Reported measurements

Task: give the experimental result for LiRbB4O7 (at 1064 nm, d14, relative to KDP d36).
Answer: second-harmonic coefficient 0.45 pm/V

Task: give the experimental result for LiNbO3 (at 1064 nm, d31, doped with 1% MgO).
Answer: second-harmonic coefficient 4.6 pm/V